By experiment, one obtains for BaAl2Se4 (P4/nnc) a unit cell of a = 11.35 Å, c = 6.19 Å.
By experiment, one obtains for TaC a unit cell of a = 4.454 Å.